Laboratory data

Researchers measured Nb3Sn (tetragonal, 5.5 K) and found that its unit cell is a = 5.294 Å. When CoIn2S4 (Fd-3m, spinel, 298 K) is measured, the unit cell is a = 10.58 Å. Researchers measured PrCaGa3O7 (P-421m, powder, gehlenite type) and found that its unit cell is a = 7.92 Å, c = 5.24 Å. Researchers measured Ba8Au5Si41 (Pm-3n, type-I clathrate, 298 K) and found that its unit cell is a = 10.415 Å. When Ag2Mo6Se6 (M2Mo6X6 type, hexagonal) is measured, the unit cell is a = 8.56 Å. When LuMnO3 (P63cm, powder, hexagonal) is measured, the unit cell is a = 6.032 Å, c = 11.358 Å. Researchers measured Al(NO3)3(H2O)9 (monoclinic) and found that its unit cell is c = 10.903 Å. When Zn(BF4)2(H2O)6 (hexagonal) is measured, the unit cell is a = 15.24 Å, c = 5.3 Å. When Ca0.7Sm0.3TiO3 (ceramic, orthorhombic perovskite, 298 K) is measured, the unit cell is a = 5.447 Å, b = 7.657 Å, c = 5.395 Å. When KOH (Fm-3m, beta (NaCl type), high-temperature phase, above 248 C) is measured, the unit cell is a = 5.78 Å. When TaH0.205 (H in solid solution, approximate composition 17 at.% H, 293 K) is measured, the unit cell is a = 3.34 Å. When CuY3SiS7 (hexagonal) is measured, the unit cell is c = 5.68 Å. Researchers measured Sn24P19.3Br4.62I3.38 (clathrate-I) and found that its unit cell is a = 10.886 Å. Researchers measured ZrP2O7 (Pa-3, K6_1) and found that its unit cell is a = 8.2 Å. Researchers measured CoFe (cP2) and found that its unit cell is a = 2.86 Å. When MgGaMnO4 (spinel) is measured, the unit cell is a = 8.35 Å. When Ca3Si6O15(H2O)6 (okenite) is measured, the unit cell is a = 9.84 Å, b = 7.2 Å, c = 21.33 Å. When BeCo (Pm-3m, CsCl type, 298 K) is measured, the unit cell is a = 2.61 Å. Researchers measured Cu2ZnGeSe4 (tetragonal) and found that its unit cell is c = 11.04 Å. When K2TaCl6 (tetragonal) is measured, the unit cell is a = 9.01 Å, c = 12.43 Å. When KC16 is measured, the unit cell is a = 4.95 Å, c = 17.49 Å. Researchers measured Cu0.3Mg0.7Ga2O4 (Fd-3m, powder, spinel) and found that its unit cell is a = 8.293 Å. When ZnFe2O4 (spinel, a, b, c reported as unequal) is measured, the unit cell is a = 8.448 Å, b = 8.443 Å, c = 8.477 Å. Researchers measured Mg (P63/mmc, polycrystal, hcp, minor phase in as-cast Mg-Ni-Cu(-Y) alloy) and found that its unit cell is c = 5.215 Å. When InP (F-43m, zincblende) is measured, the unit cell is a = 5.866 Å. Researchers measured Cr2Te3 (P-31c, trigonal Cr2S3 type, third of three samples) and found that its unit cell is a = 6.812 Å, c = 12.069 Å. Researchers measured Li3P3O9(H2O)3 (R3) and found that its unit cell is a = 12.511 Å, c = 5.594 Å. Researchers measured PbTe (cubic) and found that its unit cell is a = 6.443 Å. Researchers measured Mg(H2O)6SnF6 (S6_1) and found that its unit cell is a = 9.79 Å, c = 10.04 Å. Researchers measured GaN (P63mc, wurtzite, along c) and found that its unit cell is c = 5.185 Å. When TaNi3 (DOa) is measured, the unit cell is a = 5.12 Å, b = 4.26 Å, c = 4.55 Å. Researchers measured Al4Si2N4O4 (β) and found that its unit cell is c = 2.998 Å.